Values from experiment

- Hg (solid, 170 K): resistivity (lab-measured) 15.04 μΩ cm
- W0.752Re0.248: resistivity (lab-measured) 27.43 μΩ cm
- Cr (298 K): resistivity (lab-measured) 13.5 μΩ cm
- Fe (273 K): resistivity (lab-measured) 8.66 μΩ cm
- Al (99.5% pure, 293 K): resistivity (lab-measured) 2.78 μΩ cm
- Fe0.452Ni0.548 (composition converted from nominal wt% Ni): resistivity (lab-measured) 45 μΩ cm
- La (α, hexagonal, 293 K): resistivity (lab-measured) 57 μΩ cm
- Sn (body-centred tetragonal): resistivity (lab-measured) 12.8 μΩ cm
- Ca (polycrystal, 273.2 K): resistivity (lab-measured) 3.2 μΩ cm
- CeRu2Si2 (I4/mmm, average over several specimens, in the basal plane, 295 K): resistivity (lab-measured) 85 μΩ cm
- V (Im-3m, bcc, 293 K): resistivity (lab-measured) 19.6 μΩ cm
- W (Im-3m, polycrystal, bcc, ordinary polycrystalline wire, 273 K): resistivity (lab-measured) 5.05 μΩ cm
- Sb (trigonal, 300 K): resistivity (lab-measured) 40 μΩ cm
- Au (160 K): resistivity (lab-measured) 1.17 μΩ cm
- Co (303 K): resistivity (lab-measured) 6.62 μΩ cm
- TiN (cubic, 293 K): resistivity (lab-measured) 30 μΩ cm
- Ag (given as electrical conductivity): resistivity (lab-measured) 1.59 μΩ cm
- K (bcc, electrical conductivity, 273 K): resistivity (lab-measured) 7.14 μΩ cm
- Am (α, value at 4 K subtracted, 300 K): resistivity (lab-measured) 67 μΩ cm
- Cu0.905Pd0.095 (polycrystal, 350 K): resistivity (lab-measured) 10.01 μΩ cm
- Ti (293 K): resistivity (lab-measured) 42.1 μΩ cm
- Zr (hexagonal, 293 K): resistivity (lab-measured) 42.4 μΩ cm
- Fe (high purity): resistivity (lab-measured) 10 μΩ cm
- Fe (273 K): resistivity (lab-measured) 8.64 μΩ cm
- Cu (polycrystal, 5N purity, 30 um bonding wire): resistivity (lab-measured) 1.7 μΩ cm
- Be (printed as electrical conductivity, 293 K): resistivity (lab-measured) 3.21 μΩ cm
- HfC (cubic face-centered): resistivity (lab-measured) 45 μΩ cm
- Cd (298 K): resistivity (lab-measured) 6.94 μΩ cm
- Pt (Fm-3m, fcc): resistivity (lab-measured) 11 μΩ cm
- Ta (bulk): resistivity (lab-measured) 13.5 μΩ cm
- Al (conductivity, annealed, 298 K): resistivity (lab-measured) 2.828 μΩ cm
- Y (polycrystal, α, 298 K): resistivity (lab-measured) 59.6 μΩ cm